Laboratory data

When Th(PO4)(OH) is measured, the unit cell is a = 7.139 Å, b = 9.264 Å, c = 12.526 Å.
Researchers measured Y57O46F79 (fluorite-derived ordered superstructure, long-period superstructure repeat, ideal composition of assigned stacking) and found that its unit cell is c = 315.4 Å.
Researchers measured Mn2As (powder, tetragonal, x-ray cell, magnetic cell doubled along c, 298 K) and found that its unit cell is c = 6.28 Å.
Researchers measured Sr(Ga0.5Nb0.5)O3 and found that its unit cell is a = 3.946 Å.
When KSr2Nb5O15 (tetragonal potassium tungsten bronze-type) is measured, the unit cell is a = 12.47 Å, c = 3.942 Å.
When MnS (cubic) is measured, the unit cell is a = 5.22 Å.
Researchers measured TmGaMgO4 (R-3m, (1,1)-type) and found that its unit cell is a = 3.417 Å, c = 25.1 Å.
Researchers measured Hg0.043Cd0.957 and found that its unit cell is a = 2.98 Å, c = 5.62 Å.
Researchers measured NaCa2Al4(CO3)4(OH)8Cl (P4/nmm, tunisite) and found that its unit cell is a = 11.198 Å, c = 6.564 Å.
When Na2ZnSi3O8 (monoclinic) is measured, the unit cell is a = 6.66 Å, b = 8.629 Å, c = 6.411 Å.
Researchers measured SmBa2NbO6 (Fm-3m) and found that its unit cell is a = 8.488 Å.
Researchers measured Mg0.9357Li0.0607Zn0.0036 (P63/mmc, polycrystal, hcp, nominal composition converted from wt%) and found that its unit cell is a = 3.201 Å.
When Be2BO3(OH) (hambergite) is measured, the unit cell is a = 9.754 Å, b = 12.231 Å, c = 4.434 Å.
When PrH2 (face-centred cubic) is measured, the unit cell is a = 5.515 Å.
When In6WO12 (powder, rhombohedral) is measured, the unit cell is a = 9.48 Å, c = 8.941 Å.
Researchers measured B (tetragonal) and found that its unit cell is a = 10.12 Å, c = 14.14 Å.
Researchers measured Ba4.5Nd9Ti18O54 and found that its unit cell is a = 22.35 Å, b = 12.2 Å, c = 7.69 Å.
Researchers measured Fe2O(SO4)2(H2O)8 (hohmannite) and found that its unit cell is a = 9.148 Å, b = 10.922 Å, c = 7.183 Å.
When (SnSe)1.15(V1.22Se2)3 (film, VSe2 sublattice of misfit layer compound) is measured, the unit cell is a = 3.433 Å.
When LuNi7B3 (I41/amd, 298 K) is measured, the unit cell is a = 7.634 Å, c = 15.546 Å.
Researchers measured NbB (orthorhombic) and found that its unit cell is a = 3.298 Å, b = 8.724 Å, c = 3.137 Å.
Researchers measured Mo5.25Nb0.75Se8 and found that its unit cell is a = 9.6 Å, c = 11.16 Å.
Researchers measured CaEr2S4 (Yb3S4 type) and found that its unit cell is a = 12.87 Å, b = 13.01 Å, c = 3.85 Å.
Researchers measured Ti (polycrystal, substrate blasted with 50 um grit and acid etched, under coating) and found that its unit cell is a = 2.949 Å, c = 4.691 Å.